## Nd0.5Eu0.5Ba2Cu3O6.65 (powder, 293 K)
Experimental results
unit cell: a = 3.869 Å, b = 3.912 Å, c = 11.764 Å

## Mn(NSF3)4(AsF6)2
Experimental results
unit cell: a = 7.496 Å, b = 10.378 Å

## VO1.27 (body-centred tetragonal)
Experimental results
unit cell: a = 16.623 Å, c = 16.515 Å

## Tl3Rh(NO2)6 (cubic)
Experimental results
unit cell: a = 10.91 Å

## Li0.5La0.5MoO4 (I41/a, scheelite)
Experimental results
unit cell: a = 5.307 Å, c = 11.67 Å

## PuSi (FeB type, Pbnm setting)
Experimental results
unit cell: a = 5.727 Å, b = 7.933 Å, c = 3.847 Å

## La3S4 (300 K)
Experimental results
unit cell: a = 8.724 Å

## Sr3In2Ge3O12 (Ia-3d, garnet)
Experimental results
unit cell: a = 12.87 Å

## Nd6Si4S17 (triclinic)
Experimental results
unit cell: a = 8.88 Å, b = 9.903 Å, c = 14.168 Å

## HfGeTe4 (orthorhombic, 113 K)
Experimental results
unit cell: a = 3.963 Å, b = 15.875 Å, c = 10.941 Å

## Ni48.8Mn29.7Ga21.5 (7M martensite, near-orthorhombic, cubic parent-phase axes)
Experimental results
unit cell: a = 6.19 Å, b = 5.8 Å, c = 5.53 Å

## Pb2NiF6 (P42/nbc, tetragonal)
Experimental results
unit cell: a = 7.88 Å, c = 16.22 Å

## Ca4Si3O9(OH)2 (foshagite)
Experimental results
unit cell: a = 10.32 Å, b = 7.36 Å, c = 14.07 Å

## U3Ni3Sn4 (I-43d, polycrystal, Y3Au3Sb4 type)
Experimental results
unit cell: a = 9.38 Å

## Ag2ZnSnS4 (pirquitasite)
Experimental results
unit cell: a = 5.786 Å, c = 10.829 Å

## BaMnSnSe4 (orthorhombic)
Experimental results
unit cell: a = 22.314 Å, b = 22.706 Å, c = 13.452 Å

## Sc2O3 (cubic)
Experimental results
unit cell: a = 9.79 Å

## Cu2GeSe3 (tetragonal)
Experimental results
unit cell: a = 5.589 Å, c = 5.485 Å

## BaFe3(AsO4)2(OH)5 (R-3m, alunite-type)
Experimental results
unit cell: a = 7.424 Å, c = 17.494 Å

## UB12 (Fm-3m, face-centered cubic)
Experimental results
unit cell: a = 7.477 Å

## Ag2FePbSe4 (orthorhombic)
Experimental results
unit cell: a = 7.116 Å, b = 6.93 Å, c = 6.84 Å

## BiSeI (orthorhombic, Pnam setting)
Experimental results
unit cell: a = 8.7 Å, b = 10.5 Å

## Nd4GeO8
Experimental results
unit cell: a = 7.475 Å, b = 5.757 Å, c = 17.927 Å

## SrHfO3 (perovskite type, pseudocubic subcell; orthorhombic symmetry)
Experimental results
unit cell: a = 4.069 Å